Laboratory data

In the laboratory, Si (conductivity (motion) effective mass) shows a hole mass of 0.39 m_e.
According to lab measurements, ZnTe (directional geometric average mass) has a hole mass of 0.6 m_e.
According to lab measurements, Si (isotropic spherical-band approximation, light holes, 4 K) has a hole mass of 0.16 m_e.
In the laboratory, PtSb2 (Pa-3, cubic, ellipsoid, second perpendicular component) shows a hole mass of 0.06 m_e.
In the laboratory, GaN (P63mc, wurtzite, density-of-states, 300 K) shows a hole mass of 0.6 m_e.
In the laboratory, ZnO (P63mc, wurtzite, B valence band, in the basal plane) shows a hole mass of 0.59 m_e.
In the laboratory, Cu2S (2.2e+19 carriers per cm³, undoped, 300 K) shows a hole mass of 1.82 m_e.
According to lab measurements, InAs has a hole mass of 0.42 m_e.
According to lab measurements, SiC (P63mc, 4H, uppermost valence band, in the basal plane) has a hole mass of 0.66 m_e.
According to lab measurements, ZnO (polaron mass, in the basal plane) has a hole mass of 0.59 m_e.
According to lab measurements, InSb (F-43m, zincblende, light holes, 77 K) has a hole mass of 0.0156 m_e.
In the laboratory, In0.53Ga0.47As (density-of-states) shows a hole mass of 0.535 m_e.